{"formula": "Se (δ monoclinic (Se8 rings))", "source": "experimental", "unit cell": "a = 9.041 Å, b = 8.969 Å, c = 14.517 Å"}
{"formula": "NaCa4Si8O20F(H2O)8 (natroapophyllite)", "source": "experimental", "unit cell": "a = 8.875 Å, b = 8.881 Å, c = 15.79 Å"}
{"formula": "EuBa2Cu3O7 (orthorhombic 123 structure, oxygen content 7-δ)", "source": "experimental", "unit cell": "a = 3.869 Å, b = 3.879 Å, c = 11.693 Å"}
{"formula": "MnGa (orthorhombic (2/1, 1/1) approximant)", "source": "experimental", "unit cell": "a = 20.4 Å, b = 12.5 Å, c = 14.8 Å"}
{"formula": "Ni10P3Sn5 (powder, T3, triclinic Ni10P3Sn5 type)", "source": "experimental", "unit cell": "b = 8.416 Å"}
{"formula": "SrB4O7", "source": "experimental", "unit cell": "a = 4.415 Å, b = 10.683 Å, c = 4.223 Å"}
{"formula": "LaC2 (I4/mmm, C11)", "source": "experimental", "unit cell": "a = 3.93 Å, c = 6.56 Å"}
{"formula": "Ca2InN (orthorhombic, 160 K)", "source": "experimental", "unit cell": "a = 3.532 Å, b = 20.204 Å, c = 4.969 Å"}
{"formula": "CaAl2Si7O18(H2O)7 (stilbite)", "source": "experimental", "unit cell": "a = 13.64 Å, b = 18.24 Å, c = 11.27 Å"}
{"formula": "ErNiO3 (orthorhombic)", "source": "experimental", "unit cell": "a = 5.16 Å, b = 5.514 Å, c = 7.381 Å"}
{"formula": "CdGaInS4 (trigonal)", "source": "experimental", "unit cell": "a = 3.869 Å, c = 24.668 Å"}
{"formula": "LaNi5", "source": "experimental", "unit cell": "a = 5.015 Å, c = 3.97 Å"}
{"formula": "CaIrO3 (post-perovskite)", "source": "experimental", "unit cell": "a = 3.145 Å, b = 9.857 Å, c = 7.296 Å"}
{"formula": "Ba(Cr0.5U0.5)O3 (Fm-3m, (NH4)3FeF6 type)", "source": "experimental", "unit cell": "a = 8.297 Å"}
{"formula": "ZrO2 (cubic)", "source": "experimental", "unit cell": "a = 5.11 Å"}
{"formula": "Pd3P (Fe3C type, broad homogeneity range)", "source": "experimental", "unit cell": "a = 5.17 Å, b = 5.947 Å, c = 7.451 Å"}